Values from experiment

- NaBr (for Br, 553 to 843 K): activation energy of diffusion (experimental) 1.11 eV
- SiO2 (amorphous, film, phosphosilicate source, N2, for P): activation energy of diffusion (experimental) 4.03 eV
- Fe (Im-3m, α, for C): activation energy of diffusion (experimental) 0.86729 eV
- Si0.55Ge0.45 (for Ge, 1073 to 1378 K): activation energy of diffusion (experimental) 4.42 eV
- Si (interstitial oxygen, normal diffusion, for O): activation energy of diffusion (experimental) 2.51 eV
- SiO2 (amorphous, bulk vitreous silica, for Na, 403 to 553 K): activation energy of diffusion (experimental) 1.52 eV
- Fe (Fm-3m, γ, for C): activation energy of diffusion (experimental) 1.405 eV
- Si (interstitial Cr, for Cr, 1173 to 1523 K): activation energy of diffusion (experimental) 0.99 eV
- Au (for Au): activation energy of diffusion (experimental) 1.86 eV
- Si (transient-enhanced diffusion during rapid thermal annealing of implants, not equilibrium, for As): activation energy of diffusion (experimental) 1.8 eV
- LiAgSO4 (bcc, for Na): activation energy of diffusion (experimental) 0.38 eV
- Hg0.8Cd0.2Te (Hg overpressure, preannealed, interstitial mechanism, for Te, 673 to 773 K): activation energy of diffusion (experimental) 2.15 eV